Laboratory data

composition, source, transition pressure [GPa]
"NaCl (Fm-3m, rocksalt (B1), to CsCl structure (B2), approximate, 298 K)", lab-measured, 30
"Bi (III, to Bi V, 298 K)", lab-measured, 7.67
"Cs (Cs-V, to Cs-VI, hcp)", lab-measured, 72
"SbBr3 (I, to phase II, 298 K)", lab-measured, 0.27
"InSe (γ, to rock-salt structure)", lab-measured, 10
"ZnS (F-43m, zinc-blende, to NaCl structure, 298 K)", lab-measured, 15
"AlSb (F-43m, zincblende, to Cmcm, on pressure increase, 298 K)", lab-measured, 7.8
"Y (P63/mmc, hcp, to 9R)", lab-measured, 10
"InSb (uncharacterised intermediate, to site-disordered bcc, on pressure increase, 298 K)", lab-measured, 21
"CoF2 (P42/mnm, rutile, to fluorite type, Co coordination 6 to 8)", lab-measured, 15
"CuScO2 (film, unidentified high-pressure phase, second transition, to another unidentified high-pressure structure)", lab-measured, 18
"As (As(III), to body-centred cubic)", lab-measured, 97
"Eu (P63/mmc, hcp, to Eu-III, 298 K)", lab-measured, 32
"NaCl (fcc, to bcc phase, 298 K)", lab-measured, 26.8
"SbCl3 (I, to phase II, 298 K)", lab-measured, 0.353
"BAs (F-43m, zincblende, to amorphous)", lab-measured, 125
"ZnGa2Se4 (I-42m, defect stannite, to defect cubic NaCl-type structure)", lab-measured, 15.5
"ZnS (F-43m, zincblende, to NaCl-type structure, 298 K)", lab-measured, 15
"CaGeO3 (garnet, to perovskite, 1173 K)", lab-measured, 6.2
"Sb (to Sb-II, 300 K)", lab-measured, 8.6
ZnSb (decomposition to metallic delta phase + Zn), lab-measured, 6.5
"NaCl (Fm-3m, B1, to B2 structure, approximate, 298 K)", lab-measured, 30
"ScF3 (cubic, to rhombohedral)", lab-measured, 0.6
"HgSe (cinnabar, to NaCl structure, onset)", lab-measured, 14.6